Measured properties

composition, source, refractive index
"C (amorphous, film, at 600 nm, a-C, sputtered at 500 W)", lab-measured, 2.72
"ZnSe (film, at 550 nm)", lab-measured, 2.65
"SiO (amorphous, at 10600 nm, 298 K)", lab-measured, 2.9
KClO4, lab-measured, 1.4717
"TiO2 (P42/mnm, rutile, green light, in the basal plane)", lab-measured, 2.649
"AlCl3(H2O)6 (R-3c, at 589 nm, trigonal, along c)", lab-measured, 1.507
"XeO3 (at 589 nm, solid)", lab-measured, 1.79
"ZrF4 (at 589 nm, monoclinic, single value)", lab-measured, 1.59
"BaTiO3 (perovskite, ordinary index n0)", lab-measured, 2.4
"SiO2 (at 589 nm, quartz, in the basal plane)", lab-measured, 1.543
"Au (film, at 560 nm, approximate)", lab-measured, 0.31
"LiF (at 800 nm, 296.75 K)", lab-measured, 1.389